Laboratory data

Ge (for Ge-Ge) by measurement -> bond length 2.45 Å